Reported measurements

- SiO2 (P42/mnm, stishovite): elastic constant C13 (lab-measured) 204 GPa
- Ti44Al56: elastic constant C13 (lab-measured) 74 GPa